[lab-measured] Sr2IrO4 (I41/a, tetragonal): unit cell = a = 5.48 Å, c = 25.8 Å